compound, source, bond length [Å]
"Cu0.071Cr0.944Fe1.985O4 (Fd-3m, powder, spinel, mean over mixed cations on tetrahedral A site, for A-O, 298 K)", lab-measured, 1.889
"Tl2MnF5(H2O) (equatorial F, medium bond, for Mn-F)", lab-measured, 1.845
"KCu2(H3O2)(SO4)2 (C2/m, shortest of three distances, for K-O)", lab-measured, 2.7284
"MnUO4 (Imma, U-O(1), shortest U-O, for U-O, 298 K)", lab-measured, 1.95
"CrCl2(H2O)4 (average, for Cr-O)", lab-measured, 2.078
"Au2S (Pn-3m, cuprite type, for Au-S)", lab-measured, 2.17
"Li3N (Li3N type, hP4, for Li-N)", lab-measured, 1.94
"IBr (intramolecular, for I-Br)", lab-measured, 2.52
"AuCu3 (Pm-3m, AuCu3 type, for Cu-Cu)", lab-measured, 2.65
"BaF2 (Fm-3m, fluorite, for Ba-F)", lab-measured, 2.683
"S (Fddd, α, orthorhombic S8, mean within S8 ring, for S-S)", lab-measured, 2.06
"CaMnSi2O6 (C2/c, johannsenite, mean of four short bonds, for Ca-O)", lab-measured, 2.35
"Sr (γ, bcc, for Sr-Sr, 887 K)", lab-measured, 4.19
"BaSn2S3 (Sn2 site, shortest of three bonds, for Sn-S)", lab-measured, 2.59
MgS (for Mg-S), lab-measured, 2.602
C (for C-C), lab-measured, 1.545
OsSe2 (for Os-Se), lab-measured, 2.48
"Co1.6Mo6S8 (R-3, rhombohedral, shortest intracluster distance, within Mo3 triangle, for Mo-Mo)", lab-measured, 2.687
"Fe4Si2Zr (P42/mnm, for Zr-Si)", lab-measured, 2.77
"Pu3Al (distorted AuCu3 type, for Pu-Pu)", lab-measured, 3.2
"Dy3(BO3)2F3 (C2/c, Dy1-O1, shortest to a fully ordered O site, for Dy-O, 293 K)", lab-measured, 2.322
"Ca(OH)2 (uncorrected for thermal motion, for O-H, 293 K)", lab-measured, 0.936
"Tl (P63/mmc, hcp, for Tl-Tl)", lab-measured, 3.4
"CoSb (P63/mmc, NiAs type, for Co-Sb)", lab-measured, 2.58
"YbHCl (P4/nmm, PbFCl type (matlockite), for Yb-Cl)", lab-measured, 2.92
"Mg2SiO4 (β (modified spinel), average metal-oxygen distance, for Mg-O)", lab-measured, 2.081
"AgErSe2 (P212121, mean of tetrahedron, for Ag-Se)", lab-measured, 2.74
"NaAlSi2O6 (jadeite, longest pair in AlO6 octahedron, for Al-O)", lab-measured, 1.996
"OsSb2 (Pnnm, powder, marcasite, two of the six bonds, for Os-Sb)", lab-measured, 2.644
"Fe2F5(H2O)2 (Imma, Fe(II)-F, for Fe-F)", lab-measured, 2.06
BaSe (for Ba-Se), lab-measured, 3.31
"TaN (Fm-3m, NaCl type, for Ta-N)", lab-measured, 2.172